- InP (p-type, in hydrogen atmosphere, with Pt): Schottky barrier for holes (experimental) 0.91 eV
- Si (p-type, with CoSi): Schottky barrier for holes (experimental) 0.38 eV
- GaN (chemically cleaned, air-exposed surface, with Pd): Schottky barrier for holes (experimental) 1.5 eV
- BaHf0.5Ti0.5O3 (Pm-3m, film, cubic perovskite, insulator, valence band maximum below TiN Fermi level, with TiN): Schottky barrier for holes (experimental) 3.3 eV
- ZnSe (interface Fermi level relative to valence band maximum, with Al): Schottky barrier for holes (experimental) 1.9 eV
- GaAs (vacuum-cleaved surface, with Al, 77 K): Schottky barrier for holes (experimental) 0.61 eV
- Si (amorphous, film, hydrogenated a-Si:H, intrinsic layer, with Ni): Schottky barrier for holes (experimental) 0.88 eV
- AlAs (interface Fermi level relative to valence band maximum, with Au): Schottky barrier for holes (experimental) 0.96 eV